Reported measurements

compound & method & second-harmonic coefficient [pm/V] \\
\hline
Ag3AsS3 (proustite, d15) & experiment & 13 \\
CdGeAs2 (I-42d, chalcopyrite, largest phase-matchable coefficient) & experiment & 236 \\
ZnSe (at 4700 nm, d14, referenced to GaAs d14 = 94 pm/V) & experiment & 20 \\
LiNbO3 (R3c, at 1060 nm, d31, near-stoichiometric) & experiment & 5 \\
LiNbO3 (d31) & experiment & -5.4 \\
CdHg(SCN)4 (at 1064 nm, tetragonal, d36) & experiment & 1.76 \\
LiInS2 (at 2300 nm, d31) & experiment & 7.2 \\
BaB2O4 (at 1000 nm, β, d11) & experiment & 2.4 \\
BaTiO3 (at 1064 nm, d31) & experiment & 15.7 \\
LiTaO3 (d31) & experiment & -1 \\
K2La(NO3)5(H2O)2 (at 1064.2 nm, d32, magnitude; sign opposite to d31) & experiment & 1.1 \\
RbH2AsO4 (at 694 nm, d36) & experiment & 0.4 \\
CsH2AsO4 (at 1060 nm, d36) & experiment & 0.395 \\
NH4H2PO4 (at 825 nm, tetragonal, d36) & experiment & 0.66 \\
KTiOAsO4 (at 1064 nm, d24) & experiment & 2.9 \\
ZnS (P63mc, at 1064 nm, α, d15) & experiment & 5.8 \\
HgGa2S4 (at 1064 nm, tetragonal, d36) & experiment & 25.6 \\
Li2B4O7 (at 1064.2 nm, d31, absolute value) & experiment & 0.12 \\
Gd2(MoO4)3 (at 1064 nm, orthorhombic, class mm2, d33) & experiment & -0.044 \\
GaP (at 1058 nm, d14) & experiment & 71.8 \\
LiNbO3 (R3c, at 1060 nm, d22) & experiment & 2.3 \\
LiNbO3 (at 1058 nm, d31) & experiment & -4.9 \\
NaNO2 (at 1064 nm, orthorhombic, d33) & experiment & 0.094 \\
LiNbO3 (at 1152 nm, d31) & experiment & 5.01 \\
PbTiO3 (at 1064.2 nm, tetragonal, d15) & experiment & 33.3 \\
Ba2NaNb5O15 (at 1060 nm, d31) & experiment & -13.2 \\
KTiOAsO4 (at 1064.2 nm, d32) & experiment & 4.5 \\
GaAs (F-43m, at 1550 nm, zincblende, d14, approximate) & experiment & 110 \\
CdSiP2 (d36) & experiment & 84.5 \\
Ag3AsS3 (at 10600 nm, proustite, d15) & experiment & 10.8 \\
KNbO3 (orthorhombic (mm2), d33, fundamental 1064 nm where available) & experiment & -19.6 \\
KNbO3 (orthorhombic (mm2), d32, fundamental 1064 nm where available) & experiment & -10.8 \\